Take the gap of MoSe2 to be about 1.1 eV.

It takes 0.78 eV to lift an electron across the gap of Cu2GeSe3.